{"formula": "Ga0.54Zn0.46N0.54O0.46", "source": "lab-measured", "optical gap [eV]": 2.6}